Experimental results

composition	magnetic order (measured)
Li2IrO3 (γ, incommensurate non-coplanar spiral)	antiferromagnetic
UPt2Ge2 (P4/nmm, CaBe2Ge2 type)	antiferromagnetic
MnCr (bcc, chemically disordered alloy)	antiferromagnetic
Ga0.948Mn0.052As (film)	ferromagnetic
Gd6Br7C2	antiferromagnetic
FeGe (P6/mmm, hexagonal)	antiferromagnetic
SrFe12O19 (magnetoplumbite (M-type))	ferrimagnetic
FeCl2 (hexagonal layer magnetic ion lattice)	antiferromagnetic
Ba5Co5FO13 (10H)	antiferromagnetic
La0.7Ca0.1MnO3 (polycrystal, Ca-deficient, nominal composition)	ferromagnetic
SmBa2Cu3O6.9 (rare-earth moment ordering)	antiferromagnetic
Mn (I-43m, α, itinerant)	antiferromagnetic
GdRh2 (cubic Laves)	ferromagnetic
Co3Pt	ferromagnetic
NiO (fcc Ni sublattice)	antiferromagnetic
Nd3Ni13B2	antiferromagnetic